In the laboratory, ZnO (heat of atomization, solid oxide) shows a cohesive energy of 3.8 eV per atom.
In the laboratory, ZnBr2 shows a cohesive energy of 2.36 eV per atom.
According to lab measurements, Mn2O3 has a cohesive energy of 4.76 eV per atom.
According to lab measurements, Yb (Fm-3m, fcc) has a cohesive energy of 1.6 eV per atom.
In the laboratory, Zn (P63/mmc, hcp, 298 K) shows a cohesive energy of 1.3 eV per atom.
In the laboratory, Ti (0 K) shows a cohesive energy of 4.855 eV per atom.
In the laboratory, F (solid, at 298.15 K or the melting point, not 0 K) shows a cohesive energy of 0.867 eV per atom.
In the laboratory, Cr (heat of sublimation at 298 K, 298 K) shows a cohesive energy of 4.12 eV per atom.
According to lab measurements, As (experimental) has a cohesive energy of 2.96 eV per atom.
In the laboratory, C (graphite) shows a cohesive energy of 7.44 eV per atom.
In the laboratory, U (tabulated as surface binding energy, taken equal to cohesive energy) shows a cohesive energy of 5.55 eV per atom.
According to lab measurements, I2 (atomisation enthalpy at 300 K, 300 K) has a cohesive energy of 1.13 eV per atom.
According to lab measurements, Nb has a cohesive energy of 7.71 eV per atom.
According to lab measurements, Fe (0 K) has a cohesive energy of 4.28 eV per atom.
According to lab measurements, RbBr (Fm-3m, NaCl structure) has a cohesive energy of 3.12 eV per atom.
According to lab measurements, Nb (Im-3m, bcc, sublimation enthalpy at 298 K, 298 K) has a cohesive energy of 7.46 eV per atom.
In the laboratory, GaCl3 shows a cohesive energy of 2.97 eV per atom.
According to lab measurements, KF has a cohesive energy of 3.8 eV per atom.
According to lab measurements, N (solid) has a cohesive energy of 4.94 eV per atom.
According to lab measurements, Te (0 K) has a cohesive energy of 2.05 eV per atom.
In the laboratory, InP (atomisation enthalpy) shows a cohesive energy of 3.36 eV per atom.
In the laboratory, Pd (sublimation energy) shows a cohesive energy of 4.08 eV per atom.
According to lab measurements, Tl (heat of atomization) has a cohesive energy of 1.93 eV per atom.
According to lab measurements, I (enthalpy of atomization from standard state, 298 K) has a cohesive energy of 1.105 eV per atom.